Measured properties

YBa2Cu3O7 (film, epitaxial c-axis film on LaAlO3, about 0.3 um thick, slightly oxygen-deficient (O7-x, x not stated), approximate value) by measurement -> superconducting temperature 92 K
SmBa2Cu3O7 (ceramic, oxygen content 7-δ) by measurement -> superconducting temperature 91.5 K
MoN (Fm-3m, film, B1, onset, epitaxial on MgO, transition width 2.7 K) by measurement -> superconducting temperature 11 K
YBa2Cu3O6.42 (midpoint, Cu-O chains ordered by room-temperature anneal, p = 0.073 per CuO2) by measurement -> superconducting temperature 36.2 K
Cu1.6Mo6S8 (film, evaporated film, also contains free Mo) by measurement -> superconducting temperature 9.9 K
Pd7P3 (rhombohedral, high-temperature form) by measurement -> superconducting temperature 1 K
La80Ga20 (amorphous, liquid-quenched) by measurement -> superconducting temperature 3.8 K
Nb6Sn5 (oI44 (Sn5Ti6 type)) by measurement -> superconducting temperature 2.8 K
Nb3Ge (Pm-3n, A15, near ideal stoichiometry) by measurement -> superconducting temperature 23.2 K
La1.89Ce0.11CuO4 (film, film on MgO with 40 nm BaTiO3 buffer) by measurement -> superconducting temperature 25 K
Y0.6Ca0.4Ba1.6Sr0.4Cu3O6.05 (polycrystal, tetragonal RE-123 structure, onset of diamagnetic shielding) by measurement -> superconducting temperature 49 K
GdMo6Se8 (hR15 (Mo6PbS8)) by measurement -> superconducting temperature 5.6 K